Values from experiment

[experimental] YBa2Cu3O7 (slightly oxygen deficient, O7-x): superconducting temperature = 93 K
[experimental] CaHg5: superconducting temperature = 1.7 K
[experimental] Gd1.2Mo6Se8 (Chevrel phase, upper end of transition width, zero pressure): superconducting temperature = 5.6 K
[experimental] Ba0.6Na0.4Fe2As2: superconducting temperature = 34 K
[experimental] Ta (Im-3m, bcc): superconducting temperature = 4.5 K
[experimental] Nb0.5Os0.5: superconducting temperature = 2.9 K
[experimental] PbMo6S8 (bulk transition, superconducting sample): superconducting temperature = 12 K
[experimental] Nb0.36Ti0.60Ta0.04: superconducting temperature = 9.9 K
[experimental] V3Al (Pm-3n, A15): superconducting temperature = 12 K
[experimental] LuRu2 (P63/mmc, C14): superconducting temperature = 0.86 K
[experimental] Nd1.84Ce0.16CuO3.98: superconducting temperature = 22 K
[experimental] HgBa2Ca2Cu3O8 (Hg-1223): superconducting temperature = 133 K